Measured properties

Experiment gives Na16(Si4O6(OH)5)2(Si8O15(OH)6)(OH)10(H2O)28 (revdite) a unit cell of a = 53.83 Å, b = 9.97 Å, c = 6.91 Å.

Experiments find that Ba3Si6O12N2 (P-3) has a unit cell of a = 7.5 Å, c = 6.47 Å.

Experiment gives Bi1.6Mn1.2Nb1.2O7 (Fd-3m, pyrochlore) a unit cell of a = 10.48 Å.

Experiments find that Ba2Ti9O20 (triclinic) has a unit cell of a = 7.47 Å, b = 14.08 Å, c = 14.34 Å.

Experiments find that K3Dy(SO4)3 (powder, structure type 2, monoclinic) has a unit cell of a = 9.25 Å, b = 14.73 Å, c = 9.03 Å.

Experiment gives Co8.52Fe8.04Th2.22 (R-3m, powder, modified Th2Zn17 type) a unit cell of a = 8.52 Å, c = 12.44 Å.

Experiment gives Ba2FeReO6 (Fm-3m, rock-salt-ordered double perovskite) a unit cell of a = 8.05 Å.

Experiment gives Sr2BiNdO6 (ordered perovskite-type, monoclinic) a unit cell of a = 5.95 Å, b = 6.1 Å, c = 8.49 Å.

Experiments find that Ca2Ce5(CO3)7F5 (B3S2 (2H)) has a unit cell of a = 7.13 Å, c = 65.94 Å.

Experiment gives Ca15(PO4)9IO (apatite superstructure, superstructure cell, tripled c) a unit cell of a = 9.57 Å, c = 20.75 Å.

Experiments find that CuFe2O4 (I41/amd, tetragonal spinel, annealed, face-centred pseudo-cubic cell) has a unit cell of a = 8.22 Å, c = 8.7 Å.

Experiments find that Cu2Pb5(SO4)3(CO3)(OH)6 (caledonite) has a unit cell of a = 20.1 Å, b = 7.15 Å, c = 6.56 Å.

Experiment gives Th2N2S (P-3m1, hexagonal La2O3 type) a unit cell of c = 6.91 Å.

Experiments find that SmRu4Sb12 (Im-3, filled skutterudite) has a unit cell of a = 9.26 Å.

Experiment gives Ba1.567Al21.62O34 (β-Al2O3) a unit cell of a = 5.59 Å, c = 22.72 Å.

Experiments find that Zn2SnO4 (Fd-3m, spinel) has a unit cell of a = 8.61 Å.

Experiment gives PbTiO3 (Pm-3m, cubic perovskite, 808 K) a unit cell of a = 3.96 Å.

Experiments find that TmGaZn4O7 (P63/mmc, (1,4)-type) has a unit cell of a = 3.33 Å, c = 32.38 Å.

Experiments find that Co2CrGa (298 K) has a unit cell of a = 5.8 Å.

Experiments find that BaLi2Si has a unit cell of a = 4.74 Å, b = 6.75 Å, c = 6.25 Å.

Experiments find that SrFeO2F (Pm-3m, cubic perovskite) has a unit cell of a = 3.95 Å.

Experiment gives GaSbO4 (powder, tetragonal, second determination) a unit cell of a = 4.6 Å, c = 3.03 Å.

Experiments find that Zn(NH3)6I2 (Fm-3m, K2PtCl6 type (J1_1)) has a unit cell of a = 10.98 Å.

Experiments find that Fe7W6 (μ) has a unit cell of a = 4.75 Å, c = 25.83 Å.

Experiments find that Na3Al2Nb34O64 (R-3) has a unit cell of a = 7.84 Å, c = 70.65 Å.

Experiment gives Al10N8O3 (20H) a unit cell of a = 3.07 Å.

Experiment gives NaMgAl(SO4)3 (R-3) a unit cell of a = 8.3 Å, c = 21.87 Å.

Experiment gives AgAlTe2 (I-42d, chalcopyrite) a unit cell of a = 6.29 Å, c = 11.83 Å.

Experiment gives InPS4 (tetragonal) a unit cell of a = 5.62 Å.

Experiment gives Nd(OH)2Cl (1s monoclinic) a unit cell of a = 6.21 Å.

Experiment gives SrPbO3 (perovskite-type, LaErO3 type) a unit cell of a = 5.96 Å, b = 8.32 Å, c = 5.86 Å.

Experiment gives La0.6Sr0.4Co0.8Fe0.2O2.82 (Pm-3m, cubic perovskite, reduced at 900 C in H2/Ar and quenched) a unit cell of a = 3.86 Å.